Measured properties

Experiments find that LaB6 (derived from measured elastic constants, elastic, 298 K) has a Debye temperature of 404 K.
Experiment gives Na (low-temperature limit; possibly part bcc, part hcp after martensitic transformation, calorimetric) a Debye temperature of 158 K.
Experiments find that NaCl (Fm-3m, NaCl type, from elastic data, elastic) has a Debye temperature of 289 K.
Experiments find that Eu (Im-3m, bcc, low-temperature value) has a Debye temperature of 107 K.
Experiments find that InSb (cubic, 300 K) has a Debye temperature of 161 K.
Experiment gives Fe0.92O (Fm-3m, rock salt, from elastic constants, Hill average, elastic, 298 K) a Debye temperature of 440.8 K.
Experiment gives Cl2 (solid) a Debye temperature of 116 K.
Experiments find that CaF2 (from low-temperature specific heat, calorimetric) has a Debye temperature of 510 K.
Experiment gives Fe (fitted to heat capacity curve, calorimetric) a Debye temperature of 453 K.
Experiment gives Al55Li35.8Cu9.2 (icosahedral quasicrystal, elastic) a Debye temperature of 490 K.
Experiment gives NbC0.77 (Fm-3m, B1 (NaCl type), calorimetric) a Debye temperature of 500 K.
Experiments find that C (Fd-3m, diamond, low-temperature limit, calorimetric) has a Debye temperature of 2250 K.